Laboratory data

| composition | resistivity [μΩ cm], experimental |
|---|---|
| Cu60Hf40 (amorphous, metallic glass) | 190 |
| Al (conductivity, low frequency, 298 K) | 2.63 |
| C16Br2 (conductivity, stage 2, in the basal plane, 300 K) | 4.55 |
| Bi (in the basal plane, 298 K) | 109 |
| Pt0.801W0.080Re0.039Ni0.062Cr0.018 (solid-solution alloy, composition converted from wt%) | 80.3 |
| Pu (δ', 748 K) | 103 |
| Ag (fine silver) | 1.59 |
| Mg (P63/mmc, HCP, 298 K) | 4.5 |
| Pt (1273 K) | 43.5 |
| Y (298 K) | 67 |
| Au0.265Pd0.735 (40 wt% Au, 300 K) | 25.42 |
| Co (P63/mmc, polycrystal, hcp, 295 K) | 5.8 |
| Pt0.9Ir0.1 (alloy wire, nominal 10% Ir) | 23 |
| Pu (273 K) | 160 |
| Hf (P63/mmc, hcp, 323 K) | 40.6 |
| Cu0.030Au0.970 (400 K) | 4.45 |
| V (film, lowest reported thin-film value, 295 K) | 26 |
| Pu (polycrystal, α, residual resistivity subtracted, 200 K) | 148 |
| Cu0.83Pd0.17 (ordered state, composition approximate) | 8.1 |
| Cd (293 K) | 7.58 |
| Au0.698Pt0.302 (quenched solid solution, 70Au-30Pt by weight, 293 K) | 34 |
| Ce (Fm-3m, γ (fcc), 293 K) | 73 |
| Nb (ideal resistivity, 295 K) | 14.33 |
| Cu (pure, annealed, 293 K) | 1.673 |